Values from experiment

Researchers measured Ba4.78Na1.22Nb9.22Ti0.78O30 (grown from melt of x = 1.00) and found that its melting point is 1370 °C.
When Sm3S4 is measured, the melting point is 1950 °C.